Laboratory data

## ZnO (P63mc, wurtzite)
Measured results
elastic constant C33: 211 GPa

## HgS (α (cinnabar), constant electric field)
Measured results
elastic constant C33: 50.92 GPa

## NH4H2PO4 (293 K)
Measured results
elastic constant C33: 33.5 GPa

## SiO2 (stishovite, 298 K)
Measured results
elastic constant C33: 776 GPa

## Ba3B6O12 (β, 298 K)
Measured results
elastic constant C33: 53.3 GPa

## CaMgSi2O6 (diopside)
Measured results
elastic constant C33: 235 GPa

## LiTaO3 (trigonal, 298 K)
Measured results
elastic constant C33: 275 GPa

## Ti (hexagonal, 298 K)
Measured results
elastic constant C33: 180.7 GPa

## PbMg0.2367Nb0.4733Ti0.29O3 ([001] poled, constant field)
Measured results
elastic constant C33: 108 GPa

## La2CuO4 (along c, 44 K)
Measured results
elastic constant C33: 200 GPa

## Zn (P63/mmc, hcp, 298 K)
Measured results
elastic constant C33: 62.3 GPa

## NaMgF3 (perovskite, 298 K)
Measured results
elastic constant C33: 143 GPa